Reported measurements

Researchers measured NaCl (approximate experimental value, for Na) and found that its vacancy migration energy is 0.8 eV.